formula	volume thermal expansion coefficient (measured) [10⁻⁶/K]
HfW2O8 (cubic, from lattice parameter, 396 K)	-25
Li (273 to 451 K)	170
Pd17Se15 (cubic, Rh17S15 type, sample described as Pd9Se8, 293 to 898 K)	30
NaAlSi2O6 (clinopyroxene)	27
Al (73 K)	21
MgSiO3 (clinoenstatite, 1073 K)	33
Mg2Si2O6 (Pbcn, protoenstatite, mean above 1080 °C)	39
Mg (298 K)	78